Laboratory data

FeCl2(H2O)4 by measurement -> monoclinic angle β 111 °
Sr2GdMoO6 (rock-salt-ordered double perovskite) by measurement -> monoclinic angle β 90 °
P4S5 (α, monoclinic) by measurement -> monoclinic angle β 112 °
Al2Si2O5(OH)4 (nacrite, 298 K) by measurement -> monoclinic angle β 114 °